formula	resistivity (measured) [μΩ cm]
Li (bcc, electrical conductivity, 273 K)	8.55
Nb (residual resistivity subtracted, 200 K)	9.8